Measured properties

formula	unit cell (measured)
Pb10(SO4)3(GeO4)3F2 (P63/m, apatite)	a = 10.03 Å, c = 7.45 Å
BaBi0.5Tl0.5O3 (orthorhombic perovskite)	a = 6.08 Å, b = 6.06 Å, c = 8.55 Å
TiB2 (hexagonal)	a = 3.03 Å
Cu2FeSnS4 (stannite)	a = 5.47 Å, c = 10.74 Å
SmFe10SiC0.5 (I41/amd, BaCd11 type)	a = 10.07 Å, c = 6.52 Å
Mg6Si4O10(OH)8 (lizardite 1T, orthohexagonal cell, one layer)	a = 5.31 Å, b = 9.2 Å, c = 7.31 Å
Ag8SiS6 (orthorhombic)	a = 15.02 Å
Ni3Al0.5Ti0.5 (Pm-3m, L1_2)	a = 3.57 Å
TmGaZn6O9 (P63/mmc, (1,6)-type)	a = 3.31 Å, c = 42.84 Å
Hf2Pt (Fd-3m, Ti2Ni type)	a = 12.46 Å
In0.6Li1.2VO4 (orthorhombic)	a = 5.76 Å, b = 8.74 Å, c = 6.38 Å
CeFe4Al8 (I4/mmm, CeMn4Al8 type)	a = 8.81 Å, c = 5.05 Å